formula, source, defect level above the valence band [eV]
"GaAs (double donor, upper level, for As antisite on Ga site, 8 K)", experimental, 0.75
"Si (donor level, electron-irradiated p-type, for divacancy)", experimental, 0.2
"GaAs (deep acceptor, for Fe)", experimental, 0.58
"GaP (acceptor, neutral to singly ionized, substitutional metal site, for Mn)", experimental, 0.4